According to lab measurements, CaAl3(PO4)2(OH)5(H2O) (at 589 nm, triclinic dimorph of crandallite, middle principal value) has a refractive index of 1.6.
According to lab measurements, CdS (at 630 nm, along c) has a refractive index of 2.5.
In the laboratory, Mg (film, at 589.3 nm, cathodically sputtered) shows a refractive index of 0.4.
In the laboratory, Ca2Zn(AsO4)2(H2O)2 (at 589 nm, least principal value) shows a refractive index of 1.7.
According to lab measurements, InSb (F-43m, zincblende, 300 K) has a refractive index of 4.
In the laboratory, Hg2ClO (C2/c, at 589 nm, terlinguaite, middle principal value) shows a refractive index of 2.6.
In the laboratory, Hf (at 633 nm, along c) shows a refractive index of 3.6.
In the laboratory, CaSO4(H2O)2 (at 589 nm, gypsum, greatest principal value, 378 K) shows a refractive index of 1.5.
In the laboratory, CaTiOSiO4 (at 589 nm, titanite, natural, 0.40% Fe2O3, 0.27% Al2O3, least principal value) shows a refractive index of 1.9.
According to lab measurements, Pb (at 1000 nm) has a refractive index of 1.4.
In the laboratory, K2Cr2O7 (P-1, at 589 nm, lopezite, greatest principal value) shows a refractive index of 1.8.
According to lab measurements, ZnS (F-43m, at 760 nm, zincblende, natural crystal, about 0.2% FeS) has a refractive index of 2.3.
According to lab measurements, Cu5Pb2(UO2)2(SeO3)6(OH)6(H2O)2 (P-1, at 589 nm, demesmaekerite, greatest principal value) has a refractive index of 1.9.
In the laboratory, Si2O3 (amorphous, film, at 550 nm, evaporated from SiO in O2, substrate 30 C) shows a refractive index of 1.6.
In the laboratory, InP (at 590.4 nm, 524 K) shows a refractive index of 3.6.
According to lab measurements, Na3AsO4(H2O)12 (at 589 nm, least principal value) has a refractive index of 1.5.